In the laboratory, Fe4N (γ', face-centre Fe site I, intensity 2, for Fe, 298 K) shows a hyperfine field of 215.5 kOe.

According to lab measurements, CuCr2Te4 (Fd-3m, spinel, for Te, 1.4 K) has a hyperfine field of 187.5 kOe.

According to lab measurements, Mn0.2Zn0.8Fe2O4 (B site, fitted pattern 4, in 50 kOe applied field, for Fe, 15 K) has a hyperfine field of 407 kOe.

In the laboratory, Fe3O4 (magnetite, octahedral B site, above Verwey transition, approximate, for Fe) shows a hyperfine field of 470 kOe.

According to lab measurements, FeOOH (α (goethite), for Fe, 298 K) has a hyperfine field of 367 kOe.

According to lab measurements, Fe2.82O4 (spinel, tetrahedral A-site Fe3+, for Fe, 298 K) has a hyperfine field of 498.6 kOe.

According to lab measurements, Fe (Im-3m, α, minority crystalline phase in as-made Fe-Zr-B nanocomposite, for Fe, 298 K) has a hyperfine field of 331 kOe.

In the laboratory, Sm2Fe17N2.6 (weighted average over Fe sites, for Fe, 85 K) shows a hyperfine field of 353 kOe.

According to lab measurements, Rh2MnGe (Fm-3m, L2_1 Heusler, dilute Cd impurity, for Cd, 0 K) has a hyperfine field of 198 kOe.

According to lab measurements, HgCr2Se4 (isotropic part, for Cr, 4.2 K) has a hyperfine field of 178 kOe.

According to lab measurements, La0.6Sr0.4FeO3 (R-3c, rhombohedral, Fe3+ sextet 2, O2-quenched, for Fe, 130 K) has a hyperfine field of 497.1 kOe.

In the laboratory, Ni0.53Fe2.43O4 (spinel, unresolved sextet of tetrahedral and octahedral Fe3+ with some Fe2+, for Fe, 285 K) shows a hyperfine field of 496 kOe.

In the laboratory, Eu3S4 (extrapolated to 0 K, for Eu, 0 K) shows a hyperfine field of 323 kOe.

In the laboratory, Fe40Ni39SnB20 (amorphous, most probable field of distribution, for Fe, 77 K) shows a hyperfine field of 253 kOe.

In the laboratory, NiTiO3 (R-3, ilmenite, Fe2+ dopant in host, for Fe, 4.2 K) shows a hyperfine field of 93 kOe.

According to lab measurements, Y3Fe4.57Cr0.43O12 (garnet, octahedral a-site, zero external field, for Fe, 4.2 K) has a hyperfine field of 550 kOe.